Experimental results

Task: give the experimental result for FeCr2O4 (spinel, from heat capacity at 60 K, apparently counted per formula unit rather than per atom, calorimetric, 60 K).
Answer: Debye temperature 320 K

Q: What Debye temperature has been measured for SnTe (from 119Sn recoil-free fraction, Debye model, 85 to 250 K)?
A: 132 K.

Task: give the experimental result for Ti0.806Mo0.194 (Im-3m, β, calorimetric).
Answer: Debye temperature 305 K

Task: give the experimental result for Al2O3 (elastic, 298 K).
Answer: Debye temperature 1042 K

Q: What Debye temperature has been measured for Hf (calorimetric)?
A: 260 K.

Q: What Debye temperature has been measured for C (diamond, 0 K limit, elastic)?
A: 2184 K.

Task: give the experimental result for BeO (hexagonal).
Answer: Debye temperature 1280 K

Q: What Debye temperature has been measured for MnO (approximate value, calorimetric)?
A: 600 K.

Q: What Debye temperature has been measured for Sb (from specific heat at half the Dulong-Petit value, calorimetric)?
A: 200 K.

Task: give the experimental result for La1.85Sr0.15CuO4 (calorimetric).
Answer: Debye temperature 360 K

Task: give the experimental result for Ge (from heat capacity near T = half theta, calorimetric).
Answer: Debye temperature 370 K

Q: What Debye temperature has been measured for ZnSe (F-43m, zincblende, low-temperature limit, calorimetric)?
A: 271 K.

Q: What Debye temperature has been measured for Ag (elastic, 4 K)?
A: 216 K.

Q: What Debye temperature has been measured for Al2O3 (approximate value)?
A: 1000 K.

Q: What Debye temperature has been measured for LiNbO3 (R3c, niobium-rich crystal, elastic)?
A: 571 K.

Task: give the experimental result for Mn3AlN (polycrystal, calorimetric).
Answer: Debye temperature 614 K

Task: give the experimental result for Rh (from heat capacity near T = half theta, calorimetric).
Answer: Debye temperature 350 K

Q: What Debye temperature has been measured for RbAl(SeO4)2(H2O)12 (counted per ion, not per atom, elastic)?
A: 127 K.

Task: give the experimental result for TiN (Fm-3m, B1, computed per mole of metal atoms only, calorimetric).
Answer: Debye temperature 636 K

Q: What Debye temperature has been measured for Mg2SiO4 (α (olivine), mean from high-temperature heat capacity, 350-700 K, calorimetric, 350 to 700 K)?
A: 914 K.

Task: give the experimental result for C (graphite).
Answer: Debye temperature 1970 K

Task: give the experimental result for Mg3Cd (measured at about half the Debye temperature).
Answer: Debye temperature 290 K

Task: give the experimental result for Xe (solid, limit T to 0 K, calorimetric).
Answer: Debye temperature 64 K

Q: What Debye temperature has been measured for Pb (Debye function fitted to specific heat over a wide temperature range, calorimetric)?
A: 95 K.